Reported measurements

compound, source, thermal conductivity [W/(m K)]
"BeO (ceramic, 99.25% BeO, about 95% dense, 573 K)", measured, 147
"CaSO4 (polycrystal, anhydrite, natural aggregate, density 2.91 g/cm3, mean of 3, 293 K)", measured, 5.61
"GdVO4 (along a, 298 K)", measured, 8.6
Li (250 K), measured, 87
"U0.8Pu0.2O2 (Fm-3m, fluorite, 1000 K)", measured, 2.6
"Al2O3 (ceramic, 99% alumina, sintered, not fully dense, 293 K)", measured, 29.3
MoSi2 (698 K), measured, 31
NaAlSi3O8 (albite), measured, 1.97
"Au (Fm-3m, fcc, 273 K)", measured, 311.4
"Tm (P63/mmc, hcp, 298 K)", measured, 16.9
V (1000 K), measured, 38.1
"CaCO3 (calcite, in the basal plane, 373 K)", measured, 2.72